Reported measurements

compound	bond length (experimental) [Å]
RuO2 (P42/mnm, rutile, shortest metal-metal distance, for Ru-Ru)	3.1
Ca1.05Mg0.27Fe0.63Mn0.05(CO3)2 (R-3, ankerite, for C-O)	1.3
Ge (deduced from lattice constant, for Ge-Ge)	2.5
NH4Ag(SCN)2 (P21/c, within AgSCN unit, for S-C)	1.6
Zn(HSeO4)2 (mean, Se-OH bond, O is hydrogen donor, for Se-O)	1.7
Ba8Pt4Er3O17.5 (Pm-3m, shortest Er-O, for Er-O)	2.2
Mg2Pb (Fm-3m, anti-fluorite, for Mg-Pb)	3
Si (Fd-3m, diamond, for Si-Si, 298 K)	2.4
CdUO4 (Cmmm, powder, β, for Cd-O)	2.3
TbP5O14 (P21/c, monoclinic I, mean over coordination polyhedron, for Tb-O)	2.4
MnSe2 (Pa-3, pyrite, for Se-Se, 298 K)	2.3
La2O2SO4 (I222, powder, orthorhombic, for La-O)	2.4
Ni2SiO4 (Pnma, olivine type, T-O(2) bond of tetrahedron, for Si-O)	1.7
CuCl2(H2O)2 (for O-H)	0.95
NbSnS2 (P63/mmc, powder, for Nb-S)	2.5
Ce(IO3)4(H2O) (shortest of four listed I-O distances, for I-O)	1.8
Cs3Cr2Cl9 (mean, 12-coordinated Cs site II, for Cs-Cl)	3.6
FeS2 (Pa-3, pyrite, for Fe-S)	2.3
H2O (ice, hexagonal, hydrogen-bonded neighbouring oxygens, for O-O)	2.8
NiPS3 (one of three inequivalent bond pairs in MS6 octahedron, for Ni-S)	2.5
CoSbS (Pbca, pararammelsbergite type, for Sb-S, 298 K)	2.5
Ti2AlC (211 MAX phase, for Ti-C, 10 K)	2.1
KAuTe (P63/mmc, InNi2 (filled NiAs) type, for Au-Te)	2.7
K1.75Pt(CN)4(H2O)1.5 (one of two inequivalent chain spacings, for Pt-Pt)	3
Ga2NiS4 (P-3m1, FeGa2S4 type, for Ga-S)	2.2
Cs2O (anti-CdCl2 type, for Cs-O)	2.9
MoPt2 (Immm, MoPt2 type (oI6), for Mo-Pt)	2.7
BiVO4 (C2/c, clinobisvanite (monoclinic scheelite type), shorter of two V-O lengths, for V-O)	1.7
Na0.891K0.009Ba0.1Nb0.9Ti0.1O3 (ceramic, tetragonal, for Nb-O)	2
InAs (sphalerite, for In-As)	2.6
(H(H2O)2)2Tc8Br14 (P21/c, shortest Tc-Tc, multiple bond, for Tc-Tc)	2.2
Zn3GaP(B6O12) (boralite, metal site shared by Zn and Ga, for (Zn,Ga)-P)	2.2